Reported measurements

By experiment, one obtains for Si (amorphous, solar-cell material) a band gap of 1.75 eV.
By experiment, one obtains for K2Au2Sn2S6 (tetragonal) a band gap of 2.3 eV.
Measurements on GaAs (cubic, direct) yield a band gap of 1.43 eV.
Measurements on ZnO (P63mc, wurtzite, low temperature, from optical absorption edge) yield a band gap of 3.44 eV.